Measured properties

Measurements on SiC (F-43m, cubic (β), 1773 K) yield a linear thermal expansion coefficient of 5.4 10⁻⁶/K.